Laboratory data

| compound | cohesive energy [kJ/mol], measured |
|---|---|
| Te (heat of atomization at 25 C, 298 K) | 197 |
| Tb (enthalpy of atomisation at 298.15 K, 298.15 K) | 388.7 |
| Mg (enthalpy of atomization at 298 K, 298 K) | 149 |
| Rb (enthalpy of atomisation at 298 K, from standard state, 298 K) | 82 |
| Ti (enthalpy of sublimation at 25 C, 298 K) | 469.3 |
| C (Fd-3m, diamond, enthalpy of sublimation) | 710 |
| Rb (heat of atomization) | 80.88 |
| Rb (enthalpy of atomisation) | 82 |